Measured properties

According to lab measurements, Cr (film, at 220 nm, freshly evaporated) has a reflectance of 40 %.
According to lab measurements, Ag8SbTe2S3 (at 400 nm, benleonardite, R1, polished section, As-bearing natural sample) has a reflectance of 36 %.
According to lab measurements, Pb3Sb4S9 (robinsonite, visible) has a reflectance of 40 %.
In the laboratory, Pt (at 9000 nm, polished surface) shows a reflectance of 95 %.
In the laboratory, W (film, at 250 nm, evaporated film, 298 K) shows a reflectance of 51 %.
According to lab measurements, AuAgTe4 (at 420 nm, sylvanite, maximum) has a reflectance of 55 %.
According to lab measurements, Rh (film, at 600 nm) has a reflectance of 79 %.
In the laboratory, Ag (film, at 220 nm, normal incidence, mirror coating) shows a reflectance of 28 %.